Measured properties

Measurements on CaTiO3 (perovskite) yield a unit cell of a = 5.4 Å, b = 5.42 Å, c = 7.65 Å. By experiment, one obtains for Sm (rhombohedral, ABABCBCAC stacking, hexagonal axes, 298 K) a unit cell of a = 3.63 Å, c = 26.21 Å. By experiment, one obtains for Li2CsC60 (Fm-3m, fcc, cryolite structure) a unit cell of a = 14 Å. By experiment, one obtains for CrB (orthorhombic (ξ)) a unit cell of a = 2.97 Å. By experiment, one obtains for GdNi5 (P6/mmm, CaCu5 type) a unit cell of a = 4.91 Å, c = 3.97 Å. Measurements on CrTe (P63/mmc, NiAs type) yield a unit cell of a = 3.98 Å, c = 6.21 Å. By experiment, one obtains for Al2PO4(OH)3 (augelite) a unit cell of a = 13.09 Å. By experiment, one obtains for YPO4(H2O)2 (churchite) a unit cell of a = 5.58 Å, b = 15.01 Å, c = 6.28 Å.